Laboratory data

By experiment, one obtains for C (Fd-3m, diamond) an elastic constant C12 of 124.7 GPa.

Measurements on C (Fd-3m, diamond, isotopically pure 12C) yield an elastic constant C12 of 124.8 GPa.

Measurements on Bi12GeO20 (constant electric field) yield an elastic constant C12 of 30.5 GPa.

Measurements on Mg1.8Fe0.2SiO4 (olivine, 1500 K) yield an elastic constant C12 of 56.2 GPa.

Measurements on SiO2 (α-quartz, constant electric field) yield an elastic constant C12 of 6.99 GPa.

Measurements on Au (cubic, adiabatic, 298 K) yield an elastic constant C12 of 157 GPa.

By experiment, one obtains for AgCl (295 K) an elastic constant C12 of 35.8 GPa.

By experiment, one obtains for (NH4)2SnCl6 (cubic, 292 K) an elastic constant C12 of 9.5 GPa.

By experiment, one obtains for Cu (300 K) an elastic constant C12 of 121.7 GPa.

Measurements on ZnS (P63mc, wurtzite (2H), 298 K) yield an elastic constant C12 of 60 GPa.

Measurements on Na0.91Ca0.09Al1.09Si2.91O8 (plagioclase, twinned natural crystal, treated as monoclinic) yield an elastic constant C12 of 36.3 GPa.

By experiment, one obtains for Ca3Al2Si3O12 (Ia-3d, grossular, garnet, 99 mol% grossular, 298 K) an elastic constant C12 of 91.2 GPa.

By experiment, one obtains for RbCl an elastic constant C12 of 6.1 GPa.

Measurements on InSb (F-43m, zincblende, 298 K) yield an elastic constant C12 of 36.7 GPa.

By experiment, one obtains for TiC an elastic constant C12 of 110 GPa.

Measurements on CoCrFeMnNi (polycrystal, fcc) yield an elastic constant C12 of 107.5 GPa.

Measurements on Mo (293 K) yield an elastic constant C12 of 161 GPa.

By experiment, one obtains for Ag (cubic, adiabatic, 298 K) an elastic constant C12 of 93 GPa.

Measurements on RbCl (Fm-3m, rocksalt) yield an elastic constant C12 of 6.3 GPa.

Measurements on C (cubic) yield an elastic constant C12 of 125 GPa.

Measurements on GaSb yield an elastic constant C12 of 40 GPa.

By experiment, one obtains for BaF2 an elastic constant C12 of 40.3 GPa.

Measurements on C (Fd-3m, diamond, natural isotopic composition, 1.1% 13C) yield an elastic constant C12 of 127 GPa.

By experiment, one obtains for HgSe (cubic) an elastic constant C12 of 44 GPa.

By experiment, one obtains for Fe (ambient conditions, 298 K) an elastic constant C12 of 135 GPa.

Measurements on SrTiO3 (cubic, 298 K) yield an elastic constant C12 of 100.64 GPa.

Measurements on V (Im-3m, bcc, 298 K) yield an elastic constant C12 of 118.7 GPa.

Measurements on (ZrO2)0.8891(Y2O3)0.1109 (cubic, 473 K) yield an elastic constant C12 of 101 GPa.

Measurements on MgO (periclase, 298 K) yield an elastic constant C12 of 95.1 GPa.

By experiment, one obtains for LiF (adiabatic, 298 K) an elastic constant C12 of 47.7 GPa.

Measurements on Al2SiO5 (andalusite, 298 K) yield an elastic constant C12 of 98 GPa.

By experiment, one obtains for CdTe (F-43m, zinc blende, 298 K) an elastic constant C12 of 37.4 GPa.